Experimental results

When C (Fd-3m, film, diamond, homoepitaxial, B-doped, [B] = 4.5e16 cm-3, 160 K) is measured, the hole mobility is 2800 cm²/(V s). Researchers measured Zr (Hall, 298 K) and found that its hole mobility is 3 cm²/(V s). When BiI3 (rhombohedral) is measured, the hole mobility is 20 cm²/(V s). Researchers measured PbTe (1.9e+18 carriers per cm³, p-type, Ag-doped 2.17e-4 at.%, Hall, 300 K) and found that its hole mobility is 710 cm²/(V s). When ZnO (film, 4e+17 carriers per cm³, p-type, Ga-N co-doped, sol-gel, as-deposited, Hall) is measured, the hole mobility is 3.1 cm²/(V s). Researchers measured InP (near-intrinsic impurity level, 500 K) and found that its hole mobility is 40 cm²/(V s). When IrSb3 (1e+19 carriers per cm³, skutterudite, 298 K) is measured, the hole mobility is 460 cm²/(V s). When InSb (purest material, drift, 300 K) is measured, the hole mobility is 1000 cm²/(V s). Researchers measured C (Fd-3m, diamond, natural diamond, highest reported, Hall, 298 K) and found that its hole mobility is 2010 cm²/(V s). Researchers measured Si (Fd-3m, diamond, intrinsic, 300 K) and found that its hole mobility is 505 cm²/(V s). Researchers measured Bi0.96Pb0.04CuSe0.975Te0.025O (polycrystal, 2.1e+20 carriers per cm³, Hall, 300 K) and found that its hole mobility is 7.8 cm²/(V s). Researchers measured Si (film, 2 um (111) film on (10-14) sapphire, annealed) and found that its hole mobility is 260 cm²/(V s). When FeO (wüstite, approximate, high temperature (about 900-1200 C), nonstoichiometric, hopping) is measured, the hole mobility is 0.2 cm²/(V s). Researchers measured GaP (F-43m, zincblende, intrinsic, 77 K) and found that its hole mobility is 1000 cm²/(V s). Researchers measured Ge (pure, lattice-scattering limited, 300 K) and found that its hole mobility is 1900 cm²/(V s). Researchers measured Cs2SnI6 and found that its hole mobility is 42 cm²/(V s). Researchers measured InAs (300 K) and found that its hole mobility is 480 cm²/(V s). When Kr (solid, drift, 116 K) is measured, the hole mobility is 0.04 cm²/(V s). When Si (p-type, majority carrier, 298 K) is measured, the hole mobility is 480 cm²/(V s). When GaAs0.69Sb0.31 (film, 1.5e+18 carriers per cm³, vapour-grown single-crystal epitaxial film, 300 K) is measured, the hole mobility is 24 cm²/(V s). When GaAs (film, 3e+17 carriers per cm³, p-type, MOCVD, V/III 10, 77 K) is measured, the hole mobility is 187 cm²/(V s). Researchers measured Si (maximum mobility) and found that its hole mobility is 450 cm²/(V s). Researchers measured CuIn0.7Ga0.3Se2 (film, 1.2e+19 carriers per cm³, p-type, flash evaporated on GaAs (111)) and found that its hole mobility is 103 cm²/(V s). Researchers measured InSb (300 K) and found that its hole mobility is 730 cm²/(V s).